Some typical values of the band gap are 1.4 eV for Tl₂O₃, 1.6 eV for Tl₄GeSe₄, 0.42 eV for TlFeTe₂, 0.9 eV for CuTlTe₂, 0 eV for Tl and 1.4 eV for TlS₂.